Measured properties

- GaP (indirect free exciton ground state): exciton binding energy (measured) 21.4 meV
- GaN (P63mc, wurtzite): exciton binding energy (measured) 23.44 meV
- Si (indirect exciton, 1.8 K): exciton binding energy (measured) 14.7 meV
- Cu2O (approximate value): exciton binding energy (measured) 140 meV